According to lab measurements, WO3 (direct edge, optical spectra) has an optical gap of 2.77 eV.
According to lab measurements, CdS (film, hexagonal, annealed 1 h in air at 250 C, transmittance derivative maximum) has an optical gap of 2.54 eV.
According to lab measurements, CH (amorphous, film, diamondlike carbon, a-C:H, H/C 1.0, dual ion beam CH4) has an optical gap of 0.34 eV.
According to lab measurements, Zn3N2 (Ia-3, film, anti-bixbyite, direct; sputtered polycrystalline film with about 5 at.% oxygen, Tauc plot) has an optical gap of 1.49 eV.
According to lab measurements, BiOI (powder, tetragonal, indirect, Tauc plot, UV-vis diffuse reflectance) has an optical gap of 1.75 eV.
According to lab measurements, Si (amorphous, film, sputtered without hydrogen, deposited at or below 200 C, lowered by defect tail, Tauc plot) has an optical gap of 1.2 eV.
In the laboratory, Al2Te3 (300 K) shows an optical gap of 2.2 eV.
According to lab measurements, InAs (approximate transmission edge) has an optical gap of 0.33 eV.